WS2
Band gap: 1.35 eV

C2ReW
Band gap: 0 eV

Xe
Band gap: 9.3 eV

CuYO2
Band gap: 3.5 eV